{"formula": "Er2WO6", "source": "lab-measured", "unit cell": "a = 11.31 Å, b = 5.317 Å, c = 7.551 Å"}
{"formula": "B2O3 (P31, trigonal B2O3 I)", "source": "lab-measured", "unit cell": "a = 4.337 Å, c = 8.34 Å"}
{"formula": "Rb2Pt(CN)4(H2O)1.5", "source": "lab-measured", "unit cell": "a = 12.693 Å, b = 12.809 Å, c = 13.642 Å"}
{"formula": "Fe16N2 (I4/mmm, α'')", "source": "lab-measured", "unit cell": "a = 5.718 Å, c = 6.288 Å"}
{"formula": "HfGeO4 (I41/a, scheelite)", "source": "lab-measured", "unit cell": "c = 10.5 Å"}
{"formula": "(NH4)2(MoO2)P2O7", "source": "lab-measured", "unit cell": "a = 13.984 Å, b = 8.297 Å, c = 15.81 Å"}
{"formula": "PbBi4S7 (orthorhombic, orthorhombic type with b = 3680 pm)", "source": "lab-measured", "unit cell": "a = 13.3 Å, b = 36.8 Å, c = 4.03 Å"}
{"formula": "Nb3Sn (Pm-3n, A15)", "source": "lab-measured", "unit cell": "a = 5.29 Å"}
{"formula": "Cu11.5Al9 (ζ)", "source": "lab-measured", "unit cell": "a = 4.097 Å, b = 7.131 Å, c = 9.979 Å"}
{"formula": "MgSO4(H2O)7 (epsomite)", "source": "lab-measured", "unit cell": "a = 11.868 Å, b = 11.996 Å, c = 6.857 Å"}
{"formula": "KAlSi3O8 (microcline, triclinic)", "source": "lab-measured", "unit cell": "a = 8.582 Å, b = 12.964 Å, c = 7.222 Å"}
{"formula": "Tc (P63/mmc, hcp, 298 K)", "source": "lab-measured", "unit cell": "a = 2.741 Å, c = 4.398 Å"}
{"formula": "NiIn (Pm-3m, β, CsCl type (B2), 50 at.% In)", "source": "lab-measured", "unit cell": "a = 3.09 Å"}
{"formula": "VBe12 (I4/mmm, ThMn12 type)", "source": "lab-measured", "unit cell": "a = 7.278 Å, c = 4.212 Å"}
{"formula": "Ce0.95Sb (Fm-3m, rocksalt)", "source": "lab-measured", "unit cell": "a = 6.424 Å"}
{"formula": "Tl2Ba2CaCu2O8 (I4/mmm, 2212, refined with Cu on Tl site and about 12% Tl on Ca site, 160 K)", "source": "lab-measured", "unit cell": "a = 3.85 Å, c = 29.261 Å"}